The valence and conduction bands of Tl₂Au₄S₃ are separated by 1.63 eV.

AuSn₂ is a metal (E_g = 0 eV).